Measured properties

| compound | bond length [Å], experimental |
|---|---|
| Nd0.9Eu0.1CrO3 (Pnma, polycrystal, orthorhombic perovskite, Cr-O2 bond, for Cr-O) | 1.9 |
| Ag12Al12Si12O48 (Pm-3m, zeolite A, dehydrated, within octahedral Ag6 cluster, for Ag-Ag) | 2.9 |
| MnB4O7 (mean over BO4 tetrahedra, for B-O) | 1.5 |
| Fe1.32Mo6S8 (R-3, rhombohedral, shortest intracluster distance, within Mo3 triangle, for Mo-Mo) | 2.7 |
| CoSbS (Pbca, pararammelsbergite type, middle of three, for Co-Sb, 298 K) | 2.5 |
| LiH (for Li-H) | 2 |
| NaAlSi2O6 (C2/c, jadeite, mean distance, six-coordinated Al, for Al-O, 300 K) | 1.9 |
| BaCrO3 (R-3m, 27R, Cr(4)-O(4), for Cr-O) | 2 |
| NbC (Fm-3m, rocksalt, for Nb-C) | 2.2 |
| Ba2Zn2Fe12O22 (R-3m, Y-type hexaferrite, octahedral Fe(2) site, 3b, for Fe-O) | 2 |
| KCl (crystal at melting point, for K-Cl) | 3.3 |
| Al2O3 (α, average octahedral distance, for Al-O) | 1.9 |
| CoSbS (Pmn21, marcasite type (costibite), shortest of three, for Co-Sb, 298 K) | 2.5 |
| Mn (cubic complex, for Mn-Mn, 298 K) | 2.2 |
| Mg2SiO4 (Pnma, forsterite, Mg(2)-O(3) bond, shorter pair, for Mg-O, 298 K) | 2.1 |
| CaSi2 (I41/amd, α-ThSi2 type, high-pressure high-temperature synthesised form, for Si-Si) | 2.3 |